Experimental results

GaN (film, 1e+18 carriers per cm³, effective barrier, n+ GaN, additional (NH4)2S treatment, with Pt) was studied experimentally, and its Schottky barrier for electrons equals 0.58 eV.

ZnO ((0001) face, Zn-terminated, n-type, with Au) was studied experimentally, and its Schottky barrier for electrons equals 0.77 eV.

As measured, SiC (F-43m, 3C, n-type, as-deposited contact, with Co) is found to have a Schottky barrier for electrons of 0.69 eV.

GaAs (Ge/Co/GaAs contact annealed at 325 C, epitaxial Co2GaAs at interface, with Co2GaAs) was studied experimentally, and its Schottky barrier for electrons equals 0.73 eV.

Si ((100) face, approximate; Au film deposited at 100 °C, unannealed, interdiffused interface, with Au) was studied experimentally, and its Schottky barrier for electrons equals 0.77 eV.

As measured, GaAs ((100) face, n-type, chemically etched surface, with Pd, 300 K) is found to have a Schottky barrier for electrons of 0.87 eV.

As measured, GaAs ((100) face, n-type, 1-2e17 cm-3, before annealing, with Pt) is found to have a Schottky barrier for electrons of 1.11 eV.

CdTe (low-resistivity n-type, with Ni) was studied experimentally, and its Schottky barrier for electrons equals 0.53 eV.

As measured, SiC (4e+15 carriers per cm³, 4H, n-type epilayer, contact annealed at 500 C, ideality factor 1.021, with Mo, 298 K) is found to have a Schottky barrier for electrons of 1.36 eV.

Si (n-type, with PtSi) was studied experimentally, and its Schottky barrier for electrons equals 0.86 eV.

In0.53Al0.47As (film, zero-bias barrier, epitaxial Al grown in situ by MBE, with Al, 250 to 400 K) was studied experimentally, and its Schottky barrier for electrons equals 0.555 eV.

SiC (6H, n-type, nonirradiated, Pt-Ir alloy-coated AFM tip contact in ambient air, assumed 50 nm2 contact area, with PtIr, 298 K) was studied experimentally, and its Schottky barrier for electrons equals 1.3 eV.

As measured, In0.1Ga0.9N (film, 6e+17 carriers per cm³, n-type, Ir/Au bilayer contact, as-deposited, with Ir) is found to have a Schottky barrier for electrons of 1 eV.

As measured, Si (n-type, ~0.5 ohm cm, with Cu) is found to have a Schottky barrier for electrons of 0.75 eV.

GaAs ((110) face, n-type, air-exposed cleaved surface, unannealed, with Cr, I-V) was studied experimentally, and its Schottky barrier for electrons equals 0.68 eV.

As measured, GaAs ((100) face, thin native oxide at interface, with Pt) is found to have a Schottky barrier for electrons of 0.84 eV.